Measured properties

- SnO2 (P42/mnm, rutile): longitudinal speed of sound (lab-measured) 7 km/s
- TlInSe2 (tetragonal, along c, 293 K): longitudinal speed of sound (lab-measured) 2.5 km/s
- Fe1.92Mg0.69Ca0.33Mn0.06Al2Si3O12 (Ia-3d, polycrystal, garnet, Hill average from single-crystal data): longitudinal speed of sound (lab-measured) 8.4 km/s
- Li2GeO3 (along c): longitudinal speed of sound (lab-measured) 6.7 km/s
- FeO (Fm-3m, polycrystal, rock salt): longitudinal speed of sound (lab-measured) 6.3 km/s
- MgO (Fm-3m, polycrystal, rock salt): longitudinal speed of sound (lab-measured) 9.7 km/s
- Fe3Si (along [100], 293 K): longitudinal speed of sound (lab-measured) 5.7 km/s
- BeO: longitudinal speed of sound (lab-measured) 12 km/s
- Na0.44Ca0.56Al1.56Si2.44O8 (plagioclase, along [011]): longitudinal speed of sound (lab-measured) 6.6 km/s
- SiO2 (amorphous, silica glass): longitudinal speed of sound (lab-measured) 5.9 km/s
- Pd81Si19 (amorphous): longitudinal speed of sound (lab-measured) 4.6 km/s